Measured properties

As measured, MgO (ceramic, 1673 K) is found to have a thermal conductivity of 6.3 W/(m K). As measured, S (273 K) is found to have a thermal conductivity of 0.29 W/(m K). As measured, Ti2AlN (211 MAX phase, 298 K) is found to have a thermal conductivity of 34 W/(m K). As measured, Bi2Te2.7Se0.3 (polycrystal, n-type, whole-annealed fiber core, (110) oriented, 298 K) is found to have a thermal conductivity of 0.71 W/(m K). As measured, C (monolayer, graphene, encased in SiO2, in the basal plane) is found to have a thermal conductivity of 160 W/(m K). PbTe (250 K) was studied experimentally, and its thermal conductivity equals 2.5 W/(m K). As measured, Nb (1273 K) is found to have a thermal conductivity of 69 W/(m K). Ba7.77Ga14.55Si31.69 (Pm-3n, polycrystal, 9.5e+20 carriers per cm³, type-I clathrate, total, n-type, sintered, 298 K) was studied experimentally, and its thermal conductivity equals 1.7 W/(m K).